Laboratory data

| compound | density [g/cm³], measured |
|---|---|
| KHSi2O5 (orthorhombic, 288 K) | 2.42 |
| CuAlGeS4 (tetragonal, directly measured density) | 3.35 |
| Pt0.697Ir0.303 (composition converted from weight percent) | 21.7 |
| Pt (293 K) | 21.41 |
| As (amorphous, black) | 4.9 |
| TiO2 (P42/mnm, rutile, specific gravity of pigment) | 4.2 |
| SiO2 (quartz) | 2.654 |
| KH2AsO4 (calculated (theoretical) crystal density) | 2.872 |
| Na0.76Ca0.24Al1.24Si2.76O8 (plagioclase, twinned natural crystal, treated as monoclinic) | 2.64 |
| Na0.7V6O15 (C2/m, bannermanite, from X-ray cell) | 3.55 |
| ZrB2 (given as specific gravity) | 6.1 |
| CdS (hexagonal, theoretical density) | 4.82 |
| CuCe3GeS7 (hexagonal, calculated from X-ray cell) | 4.909 |
| CsZnYSe3 (orthorhombic, X-ray density, 153 K) | 4.864 |
| Te(OH)6 (Fd-3c, powder, cubic) | 3.163 |
| Tl2PbSiS4 (from X-ray cell) | 6.203 |